- Cu50Zr50 (amorphous, 293 K): Poisson's ratio (measured) 0.36